Task: give the experimental result for TlHo3C (Pm-3m, cubic antiperovskite).
Answer: unit cell a = 4.853 Å

Task: give the experimental result for Mg9Zn4Mn2(OH)26(SO4)2(H2O)8 (mooreite).
Answer: unit cell a = 11.147 Å, b = 20.35 Å, c = 8.202 Å

Task: give the experimental result for Ca(Sr0.5W0.5)O3 ((NH4)3FeF6 type).
Answer: unit cell a = 8.1 Å

Task: give the experimental result for UGaIr (P-62m, Fe2P type).
Answer: unit cell a = 7.03 Å

Task: give the experimental result for CeOCl (P4/nmm, PbFCl type).
Answer: unit cell a = 4.08 Å, c = 6.831 Å

Task: give the experimental result for MgF2 (P42/mnm).
Answer: unit cell c = 3.045 Å

Q: What unit cell has been measured for MnTiF6(H2O)6 (R-3m)?
A: a = 9.75 Å, c = 10.06 Å.

Q: What unit cell has been measured for AgSbS2 (LiFeO2 type (NaCl superstructure or random))?
A: a = 5.647 Å.

Task: give the experimental result for MgGa0.4Fe1.6O4 (Fd-3m, polycrystal, spinel, slowly cooled).
Answer: unit cell a = 8.325 Å

Task: give the experimental result for GdFe3H3.1.
Answer: unit cell a = 5.387 Å, c = 27.01 Å

Task: give the experimental result for SiP (orthorhombic).
Answer: unit cell a = 3.512 Å, b = 20.488 Å, c = 13.607 Å

Q: What unit cell has been measured for Pb (fcc, probably low temperature)?
A: a = 4.9 Å.

Task: give the experimental result for LaTl (Pm-3m, CsCl type, 298 K).
Answer: unit cell a = 3.922 Å

Task: give the experimental result for TiNi3 (P63/mmc, D0_24).
Answer: unit cell a = 5.1 Å, c = 8.3 Å

Task: give the experimental result for NbCl5.
Answer: unit cell a = 18.338 Å, b = 17.861 Å, c = 5.89 Å

Task: give the experimental result for MgZn2 (β1', hexagonal, coherent rod precipitate in Mg-Zn alloy).
Answer: unit cell a = 5.2 Å, c = 8.5 Å

Q: What unit cell has been measured for UAs (Fm-3m, NaCl type)?
A: a = 5.777 Å.

Task: give the experimental result for Tl0.5Pb0.5Sr2CaCu2O7.
Answer: unit cell a = 3.806 Å

Q: What unit cell has been measured for Sm4Co3B3 (I4/mmm, 298 K)?
A: a = 7.04 Å, c = 17.55 Å.

Task: give the experimental result for NdSb (Fm-3m, NaCl type (B1)).
Answer: unit cell a = 6.31 Å

Q: What unit cell has been measured for Cr2(NH3)9(H2O)(OH)Cl5(H2O)3?
A: a = 23.855 Å, b = 7.387 Å, c = 16.763 Å.

Q: What unit cell has been measured for FeSiO3 (orthoferrosilite)?
A: a = 18.3 Å, b = 9.13 Å, c = 5.2 Å.

Q: What unit cell has been measured for CaFe0.476Mg0.524(CO3)2 (R-3, ankerite)?
A: a = 4.822 Å, c = 16.11 Å.

Q: What unit cell has been measured for LiAl(NH2)4 (orthorhombic)?
A: a = 9.52 Å, b = 7.38 Å, c = 7.36 Å.